Experimental results

As measured, Lu2O2S (P-3m1, La2O3 type) is found to have a unit cell of a = 3.709 Å, c = 6.486 Å.
Ti3SnC2 (312 MAX phase) was studied experimentally, and its unit cell equals a = 3.14 Å, c = 18.65 Å.
As measured, Na2SO4 (thenardite) is found to have a unit cell of a = 5.86 Å, b = 12.31 Å, c = 9.82 Å.
EuI2 (EuI2 type, monoclinic) was studied experimentally, and its unit cell equals a = 7.62 Å, b = 8.23 Å, c = 7.88 Å.
PaBr5 (β) was studied experimentally, and its unit cell equals a = 8.385 Å, b = 11.205 Å, c = 8.95 Å.
As measured, NaFe3(SO4)2(OH)6 (R-3m, natrojarosite) is found to have a unit cell of c = 16.587 Å.
SnO (B10 or B11 type) was studied experimentally, and its unit cell equals a = 3.8 Å, c = 4.82 Å.
F (Pm-3n, β, γO type, below -219.67 C) was studied experimentally, and its unit cell equals a = 6.67 Å.
As measured, Ba0.6Sr0.4TiO3 (Pm-3m, ceramic, cubic perovskite, 298 K) is found to have a unit cell of a = 3.961 Å.
ScCu2In (Fm-3m, MnCu2Al type) was studied experimentally, and its unit cell equals a = 6.362 Å.
KCuFe15(PO4)12(OH)12(H2O)12 (phosphofibrite) was studied experimentally, and its unit cell equals a = 14.4 Å, b = 18.76 Å, c = 10.4 Å.
As measured, BaCeO3 (annealed in O2, long axis is a) is found to have a unit cell of a = 8.78 Å, c = 6.218 Å.
NdPO4 (monazite) was studied experimentally, and its unit cell equals a = 6.72 Å, b = 6.96 Å, c = 6.4 Å.
As measured, U (orthorhombic, 298 K) is found to have a unit cell of a = 4.945 Å, b = 5.865 Å.
As measured, Sm (R-3m, rhombohedral, Sm type, hexagonal axes) is found to have a unit cell of a = 3.62 Å, c = 26.249 Å.
As measured, SiO2 (Fd-3m, β-cristobalite, pseudocubic) is found to have a unit cell of a = 7.12 Å.